TiO2 (along a, 299 to 1383 K) | lab-measured | linear thermal expansion coefficient 8.3 10⁻⁶/K
Ir (293 to 473 K) | lab-measured | linear thermal expansion coefficient 6.7 10⁻⁶/K